compound, source, Néel temperature [K]
KO2 (given as magnetic ordering temperature), experimental, 7.1
"SmBa2Cu3O7 (polycrystal, rare-earth moment ordering, oxygen content 7-delta)", experimental, 0.61
CuF2(H2O)2 (C2/m), experimental, 11
"Na0.7FePO4 (Pnma, powder, olivine)", experimental, 61